Measured properties

By experiment, one obtains for B2O3 (298 K) a formation enthalpy of -1271.9 kJ/mol.

By experiment, one obtains for K2S (298 K) a formation enthalpy of -376 kJ/mol.

By experiment, one obtains for V2O5 (orthorhombic, 298 K) a formation enthalpy of -1552 kJ/mol.

Measurements on GaI3NH3 (298 K) yield a formation enthalpy of -379 kJ/mol.

By experiment, one obtains for Ti2O3 (298 K) a formation enthalpy of -1518 kJ/mol.

Measurements on CaSO4 (298 K) yield a formation enthalpy of -1425.2 kJ/mol.

Measurements on SiO2 (listed as crystalline, 298 K) yield a formation enthalpy of -908.3 kJ/mol.

By experiment, one obtains for FeS (298 K) a formation enthalpy of -95.5 kJ/mol.

By experiment, one obtains for Ca4Al2Fe2O10 (293 K) a formation enthalpy of -5090.3 kJ/mol.

Measurements on ThN (Fm-3m, NaCl type) yield a formation enthalpy of -389 kJ/mol.

By experiment, one obtains for P (white, relative to red phosphorus, 298.15 K) a formation enthalpy of 17.4 kJ/mol.

By experiment, one obtains for Sn(OH)2 (amorphous) a formation enthalpy of -561 kJ/mol.